{"formula": "SiO2 (quartz)", "source": "lab-measured", "piezoelectric coefficient e12 [C/m²]": -0.181}